Laboratory data

composition	saturation magnetostriction (experimental) [10⁻⁶]
Fe (bcc, approximate)	-10
Mn0.10Fe2.90O4 (along [100], 173 K)	-22
Y3Fe4.81Al0.19O12 (garnet, along [111], 77 K)	-6.1
Fe2O3 (R-3c, hematite, approximate, along [111], 298 K)	2
Fe (along [100], 293 K)	20
Co0.4Fe0.6 (polycrystal, 298 K)	64
Fe72.5Ga27.5 (Pm-3m, polycrystal, L1_2, directionally solidified)	-32
Co72.5Si12.5B15 (amorphous, as-quenched wire)	-5.6
TbCo0.4Fe1.6 (298 K)	1487
Er3Fe5O12 (Ia-3d, garnet, along [111], 78 K)	-19.4
Fe62Co19Ga19 (film, on Si(100), (110) textured)	90
Ni (along [100])	-63.7
Ni0.482Fe0.518 (furnace cooled, more nearly disordered, along [100], 298 K)	6.4
CoFe2O4 (Fd-3m, spinel, bulk, approximate literature value, along [111])	120
CoFe2O4 (Fd-3m, polycrystal, spinel, non-oriented)	-230
Fe83Ga17Tb0.05 (directionally solidified, [100]-oriented, along [100])	310
Mn0.60Fe2.40O4 (along [100], 293 K)	-5
Fe83Ga17 (polycrystal, <001>-textured rod, along rod axis, annealed and water quenched, no prestress)	232
Mg0.63Fe1.26Mn1.11O4 (spinel, along [100])	49.5
Fe80B20 (amorphous)	29
Fe0.45Ni0.55 (fcc, 56 wt% Ni, along [111])	25
Fe0.879Si0.121 (polycrystal, rapidly quenched, Fe-6.5 wt% Si)	0.6
Ni93.0Co0.4V6.4 (polycrystal, 290 K)	-1.7
Fe80.5B12Si7C0.5 (amorphous)	30